Experimental results

When YBa2Cu3O7 (orthorhombic, approximate, oxygen deficiency y below 0.2) is measured, the superconducting temperature is 91 K. When La1.84Sr0.16CuO4 is measured, the superconducting temperature is 38 K. When Y2Ba4Cu7O14 (orthorhombic 247) is measured, the superconducting temperature is 40 K. Researchers measured RbGd2Fe4As4O2 (I4/mmm, 12442) and found that its superconducting temperature is 35 K. Researchers measured Ru0.1Ti0.9 and found that its superconducting temperature is 3.5 K. Researchers measured K3C60 (powder, onset, nominal composition, low superconducting fraction) and found that its superconducting temperature is 18 K. Researchers measured Bi2Sr2CaCu2O8 (Bi-2212, optimum doping, oxygen content slightly off stoichiometric) and found that its superconducting temperature is 95 K. When TmBa2Cu3O7 (onset; nominal O7) is measured, the superconducting temperature is 92 K. Researchers measured La1.5Sr0.5Ca0.7Y0.3Cu2O6 (I4/mmm, ceramic, 326 structure, tetragonal, zero resistance, nominal composition, O2-HIP annealed) and found that its superconducting temperature is 24 K. When Ba0.6K0.4BiO3 (perovskite) is measured, the superconducting temperature is 30 K. When Tl2Ba2CuO6 (annealed in argon at 450-500 C, nonsuperconducting before annealing) is measured, the superconducting temperature is 30 K. When PbBa0.8Sr1.2Y0.6Ca0.4Cu3O7.01 (polycrystal, Pb2212, tetragonal, quenched into liquid N2) is measured, the superconducting temperature is 60 K. When YBa2Cu3O7 (film, mixed (110)/(103) orientation on (110) SrTiO3) is measured, the superconducting temperature is 91 K. When CuS (covellite) is measured, the superconducting temperature is 1.6 K. Researchers measured UBe13 and found that its superconducting temperature is 0.97 K. When Hg0.8Tl0.2Ba2Ca3Cu4O10.778 (ceramic, onset, oxygen annealed) is measured, the superconducting temperature is 108 K. Researchers measured HgBa2Ca2Cu3O8 (powder, Hg-1223) and found that its superconducting temperature is 132 K. Researchers measured Bi1.8Pb0.4Sr1.85Ca2.05Cu3O10 and found that its superconducting temperature is 107 K. When Gd3Ba5Cu8O18 (Pmm2, maximum Tc) is measured, the superconducting temperature is 97 K. Researchers measured Nb3Ga (highest reported) and found that its superconducting temperature is 20.7 K. When WC (Fm-3m, fcc (B1), metastable, rapidly quenched) is measured, the superconducting temperature is 10 K. When Tl2Ba2Ca3Cu4O12 is measured, the superconducting temperature is 119 K. Researchers measured H0.08Ta0.92 (bcc) and found that its superconducting temperature is 3.26 K. Researchers measured PbSr2CaCu2O7 (Pb-1212, highest reported, optimized doping, nominal oxygen content) and found that its superconducting temperature is 70 K. Researchers measured FeSe (approximate, non-stoichiometric sample) and found that its superconducting temperature is 8 K. When Bi2Sr1.27La0.73CuO6 (Bi2201, underdoped) is measured, the superconducting temperature is 18 K. When Bi0.26Tl0.74 (L1_2, probably ordered) is measured, the superconducting temperature is 4.15 K. Researchers measured HgBa2Ca3Cu4O10 (Hg-1234, onset, as-prepared, overdoped, excess oxygen) and found that its superconducting temperature is 116 K. Researchers measured Zn (film, maximum reported for thin films) and found that its superconducting temperature is 1.9 K. When TlSr1.25La0.75CuO5 (P4/mmm, polycrystal, 1021 type, approximate onset, oxygen content 5+delta) is measured, the superconducting temperature is 40 K. When LaPt2 (Fd-3m, C15) is measured, the superconducting temperature is 0.46 K. When In (average of SRM 767 devices, T76 scale) is measured, the superconducting temperature is 3.4149 K.